Reported measurements

[measured] Nb0.75Zr0.25: superconducting temperature = 10.67 K
[measured] Pb: superconducting temperature = 7.19 K
[measured] Cr3Ru (Pm-3n, A15, as cast): superconducting temperature = 2.15 K
[measured] Nb3Rh2: superconducting temperature = 4.1 K